LaRhO₃ has a band gap of 1.6 eV.

LuRh₂ has no band gap: it is a metal.

CeRh₃ is a metal, with no band gap.

For PuRh₃, the band gap is zero.

The band gap of Cr₃Rh is 0 eV, as it is metallic.

B₄Rh₄Tm is a metal, with no band gap.